As measured, GeO2 (tetragonal, 298 K) is found to have a standard entropy of 39.71 J/(mol K).
BeAl2O4 (Pnma, chrysoberyl, 298 K) was studied experimentally, and its standard entropy equals 66.3 J/(mol K).
CaSe (cubic) was studied experimentally, and its standard entropy equals 69 J/(mol K).
ZnS (sphalerite, 298.15 K) was studied experimentally, and its standard entropy equals 58.66 J/(mol K).
As measured, CsBO2 (cubic, 298 K) is found to have a standard entropy of 105.4 J/(mol K).
As measured, Al2O3 (298 K) is found to have a standard entropy of 52.99 J/(mol K).
As (α, grey, 298 K) was studied experimentally, and its standard entropy equals 35.1 J/(mol K).
NbC0.83 (ordered state, relative to entropy at 0 K, 298.18 K) was studied experimentally, and its standard entropy equals 33.38 J/(mol K).
Mg2SiO4 (olivine, 298 K) was studied experimentally, and its standard entropy equals 94.9 J/(mol K).
NbO2 (tetragonal, 298 K) was studied experimentally, and its standard entropy equals 54.51 J/(mol K).
As measured, CaCl2 (298.15 K) is found to have a standard entropy of 104 J/(mol K).
Li (298 K) was studied experimentally, and its standard entropy equals 28.03 J/(mol K).